Task: give the experimental result for KMnO4 (orthorhombic, H0_2).
Answer: unit cell a = 9.122 Å, b = 5.715 Å, c = 7.43 Å